Laboratory data

[measured] PrBr3 (hexagonal): melting point = 693 °C
[measured] MnO (NaCl type): melting point = 1875 °C
[measured] Cr (true temperature): melting point = 1920 °C
[measured] MoOF4 (triple point): melting point = 97.2 °C